[measured] Al (99.75% purity, 293 K): thermal conductivity = 229 W/(m K)
[measured] Gd (along c, 80 K): thermal conductivity = 14 W/(m K)
[measured] AlN (ceramic, 5% CaF2 sintering aid, sintered 5 GPa 1600 C): thermal conductivity = 80 W/(m K)
[measured] Cu0.935Ni0.065 (373 K): thermal conductivity = 105 W/(m K)
[measured] Ni (bulk, 300 K): thermal conductivity = 91 W/(m K)
[measured] Cr2AlC (ceramic): thermal conductivity = 18 W/(m K)
[measured] CoSb3 (Im-3, 1e+19 carriers per cm³, skutterudite, total, p-type, undoped, 99.9% dense, 298 K): thermal conductivity = 10 W/(m K)
[measured] Zn: thermal conductivity = 132 W/(m K)
[measured] Al2O3 (R-3c, ceramic, corundum, brick, density 3750 kg/m3, 1473.15 K): thermal conductivity = 4.8 W/(m K)
[measured] Pt0.779Rh0.221 (13 wt% Rh): thermal conductivity = 37 W/(m K)
[measured] Mo (99.84% pure, 1273 K): thermal conductivity = 99 W/(m K)
[measured] Er2Zr2O7 (Fm-3m, ceramic, fluorite, corrected for 2-5% porosity, 873 K): thermal conductivity = 1.4 W/(m K)
[measured] Be (fibre): thermal conductivity = 150 W/(m K)
[measured] SiO2 (quartz, along c, 473 K): thermal conductivity = 6.9 W/(m K)
[measured] Al2O3 (at theoretical density, 1673 K): thermal conductivity = 5.5 W/(m K)
[measured] Al6Si2O13 (ceramic, mullite, 3-10% porosity, 1273 K): thermal conductivity = 3.3 W/(m K)
[measured] Cu (>99.9% purity, annealed, 273 to 373 K): thermal conductivity = 390 W/(m K)
[measured] Ti (1500 K): thermal conductivity = 26 W/(m K)
[measured] C (Fd-3m, diamond, natural, type IIa, 293 K): thermal conductivity = 2000 W/(m K)
[measured] U (293 K): thermal conductivity = 24 W/(m K)
[measured] CaGdAlO4 (I4/mmm, K2NiF4 type, Yb-doped laser crystal): thermal conductivity = 6.9 W/(m K)
[measured] Cd (highest-purity specimen, 300 K): thermal conductivity = 104 W/(m K)
[measured] Ru (293 K): thermal conductivity = 117 W/(m K)
[measured] Si3N4 (ceramic, sintered, mean over range, 300 to 1260 K): thermal conductivity = 17 W/(m K)